Si (bulk, listed as optical band gap) | experimental | band gap 1.11 eV
ZnSnAs2 (I-42d, chalcopyrite, direct, 298 K) | experimental | band gap 0.74 eV
CaS (Fm-3m, rock salt, indirect) | experimental | band gap 4.4 eV
ZnS (thermal band gap, 300 K) | experimental | band gap 3.58 eV
Al0.48In0.52As (300 K) | experimental | band gap 1.46 eV
SrGeOS2 (orthorhombic) | experimental | band gap 3.9 eV
Cu2MnGeS4 | experimental | band gap 2.21 eV
Cu2ZnSnSe4 (kesterite, direct, at zone centre, diffuse reflectance and transmission) | experimental | band gap 1.05 eV
BiOI (P4/nmm, matlockite, indirect) | experimental | band gap 1.74 eV
Se (hexagonal) | experimental | band gap 1.7 eV
BiI3 (direct) | experimental | band gap 1.7 eV
VO2 (monoclinic, approximate, from occupied-state edge shift below Fermi energy, semiconducting state, X-ray photoemission, 300 K) | experimental | band gap 0.7 eV